Task: give the experimental result for Co (hexagonal, 293 K).
Answer: density 8.79 g/cm³